formula, source, density [g/cm³]
"W3V5O20 (C2/m, monoclinic, R-Nb2O5 type, directly measured density)", lab-measured, 5.18
Na (298 K), lab-measured, 0.967